By experiment, one obtains for Rb (0 K) a cohesive energy of 0.858 eV per atom.
Measurements on K (heat of sublimation at 298 K, 298 K) yield a cohesive energy of 0.93 eV per atom.
By experiment, one obtains for Hg (solid, 0 K) a cohesive energy of 0.67 eV per atom.
By experiment, one obtains for Ba (0 K) a cohesive energy of 1.81 eV per atom.
By experiment, one obtains for Ni a cohesive energy of 4.44 eV per atom.
By experiment, one obtains for Mo (from enthalpy values) a cohesive energy of 6.8 eV per atom.
By experiment, one obtains for NaCl (0 K) a cohesive energy of 3.3 eV per atom.
Measurements on Mo (sublimation enthalpy at 298 K, 298 K) yield a cohesive energy of 7 eV per atom.
By experiment, one obtains for In (0 K) a cohesive energy of 2.52 eV per atom.
By experiment, one obtains for Pd (sublimation energy) a cohesive energy of 3.91 eV per atom.
Measurements on I (heat of atomization at 298 K, 298 K) yield a cohesive energy of 1.11 eV per atom.
Measurements on Cl (orthorhombic) yield a cohesive energy of 1.4 eV per atom.
Measurements on W (heat of sublimation to atoms) yield a cohesive energy of 8.6 eV per atom.
Measurements on SiO2 (α-quartz, 0 K) yield a cohesive energy of 6.3861 eV per atom.
Measurements on Ba (heat of sublimation) yield a cohesive energy of 1.82 eV per atom.
Measurements on Be (0 K) yield a cohesive energy of 3.32 eV per atom.
By experiment, one obtains for Zr (0 K) a cohesive energy of 5.97 eV per atom.
By experiment, one obtains for YBr3 a cohesive energy of 4.12 eV per atom.
Measurements on TiBr3 yield a cohesive energy of 3.41 eV per atom.
Measurements on Zr (extrapolated to 0 K) yield a cohesive energy of 6.17 eV per atom.
By experiment, one obtains for Nb (tabulated as surface binding energy, taken equal to cohesive energy) a cohesive energy of 7.57 eV per atom.
By experiment, one obtains for W (corrected to 0 K, 0 K) a cohesive energy of 8.79 eV per atom.
By experiment, one obtains for Nb (Im-3m, bcc, heat of sublimation at absolute zero, 0 K) a cohesive energy of 7.45 eV per atom.
Measurements on Al3Ta (I4/mmm, DO22, derived from heat of formation) yield a cohesive energy of 4.79 eV per atom.
Measurements on RuS2 yield a cohesive energy of 4.88 eV per atom.
Measurements on Mn2O3 yield a cohesive energy of 4.71 eV per atom.
By experiment, one obtains for N2 (solid, at the melting point, 63.14 K) a cohesive energy of 4.94 eV per atom.
Measurements on SiC (hexagonal, atomization energy from thermochemical data at 298 K, 298 K) yield a cohesive energy of 6.43 eV per atom.
By experiment, one obtains for YCl3 a cohesive energy of 4.64 eV per atom.
Measurements on I (enthalpy of atomization at 298.15 K, 298 K) yield a cohesive energy of 1.108 eV per atom.
Measurements on Ni (heat of sublimation at 298 K, 298 K) yield a cohesive energy of 4.26 eV per atom.
Measurements on Gd yield a cohesive energy of 4.14 eV per atom.